GaAs0.6P0.4 is known to have a band gap of 1.91 eV.

Nb₃P is metallic, so its band gap is 0 eV.